By experiment, one obtains for Mg (for Mg, 900 K) a diffusion coefficient of 2.1e-08 cm²/s.

By experiment, one obtains for Zn (P63/mmc, hcp, for Zn, in the basal plane, 554 K) a diffusion coefficient of 1.29e-10 cm²/s.

By experiment, one obtains for Th (polycrystal, β, for Hf, 1693 K) a diffusion coefficient of 1.09e-08 cm²/s.

By experiment, one obtains for Co0.66Fe2.34O4 (self-diffusion, depends on oxygen pressure, for Co, 1453 K) a diffusion coefficient of 3.6e-09 cm²/s.